Experimental results

formula	superconducting temperature (lab-measured) [K]
HfMo2 (hP24 (Ni2Mg type))	0.05
Nb3Sn (cubic, synthesised at 50 GPa, 2000 C)	19
BaPb0.75Bi0.25O3 (approximate, maximum of the series)	12
C8K (grafoil graphite host)	0.12
Y0.7Th0.3C1.55 (A2C3 structure, cubic)	17
Hg (solid, mean isotopic mass 202.4)	4.1
Tl2Ba2CuO6 (nominal oxygen content, optimum Tc)	92
Ag0.155Zn0.845	0.09
La1.85Sr0.15CuO4 (film, epitaxial film on SrTiO3, in-plane tensile strain)	26
LaSi2 (C_c)	2.3
MoC (Fm-3m, α, B1, composition approximate)	14
V	5.5
Sn (tetragonal)	3.7
K3C60 (Fm-3m, ceramic, fcc, onset)	19
Th (zero field)	1.4
Tl2Ba2CuO6 (Tl-2201, highest value)	92